Laboratory data

Measurements on KCl (powder, high-pressure phase, to low-pressure phase, on decompression, hydrostatic) yield a transition pressure of 1.66 GPa.

By experiment, one obtains for ZnTe (F-43m, zincblende, to high-pressure phase II, 298 K) a transition pressure of 9.3 GPa.

By experiment, one obtains for Se (bco, to beta-Po type) a transition pressure of 60 GPa.

By experiment, one obtains for GaP (F-43m, zincblende, to site-disordered Cmcm structure) a transition pressure of 24 GPa.

By experiment, one obtains for ThSb (Fm-3m, NaCl type, to CsCl type) a transition pressure of 9 GPa.

By experiment, one obtains for Fe2SiO4 (olivine, to spinel, 1300 K) a transition pressure of 4.9 GPa.

Measurements on NH4HSO4 (I, to II, 393 K) yield a transition pressure of 0.175 GPa.

By experiment, one obtains for CuLaO2 (R-3m, polycrystal, delafossite, to lower-symmetry high-pressure phase) a transition pressure of 1.8 GPa.

By experiment, one obtains for Sc (to Sc-V, 300 K) a transition pressure of 240 GPa.

Measurements on Si (Fd-3m, diamond, to metallic beta-Sn structure) yield a transition pressure of 12 GPa.

By experiment, one obtains for MgSO4(H2O)7 (third of three transitions, 298 K) a transition pressure of 2.5 GPa.

By experiment, one obtains for CaTe (Fm-3m, NaCl type, to CsCl type (coordination 6 to 8)) a transition pressure of 33 GPa.